Os (hcp) | lab-measured | Vickers hardness 530 kgf/mm²
FeZn7 (film, δ, hexagonal, HV0.025, layer in hot-dip galvanized coating) | lab-measured | Vickers hardness 358 kgf/mm²
Al2O3 (ceramic, 298 K) | lab-measured | Vickers hardness 1900 kgf/mm²
Pt0.950Au0.050 (5 wt% Au, solution-treated) | lab-measured | Vickers hardness 80 kgf/mm²
Pt0.831Pd0.169 (polycrystal, annealed, approximate, Pt-10 wt% Pd) | lab-measured | Vickers hardness 75 kgf/mm²
Pd77.5Cu6Si16.5 (amorphous) | lab-measured | Vickers hardness 500 kgf/mm²
Ag11Hg2 (I-43m, eugenite, 15 g load) | lab-measured | Vickers hardness 96 kgf/mm²
V2C (P63/mmc, hexagonal, Fe2N type) | lab-measured | Vickers hardness 3000 kgf/mm²
Ca12Al14O33 (approximate value, 298 K) | lab-measured | Vickers hardness 900 kgf/mm²
Ti2N (film, 0.25 N load, 4 um film, low-pressure plasma deposition at 300 C) | lab-measured | Vickers hardness 1400 kgf/mm²
MnO (673 K) | lab-measured | Vickers hardness 120 kgf/mm²
NbN | lab-measured | Vickers hardness 1400 kgf/mm²